{"formula": "Ni (atomisation enthalpy at 298.15 K, 298 K)", "source": "lab-measured", "cohesive energy [kJ/mol]": 429.7}
{"formula": "Zr (standard enthalpy of vaporization to monatomic gas at 298 K, 298 K)", "source": "lab-measured", "cohesive energy [kJ/mol]": 610}
{"formula": "Na (atomization enthalpy at 25 C, 298 K)", "source": "lab-measured", "cohesive energy [kJ/mol]": 107.5}
{"formula": "KCl (enthalpy of atomization)", "source": "lab-measured", "cohesive energy [kJ/mol]": 669}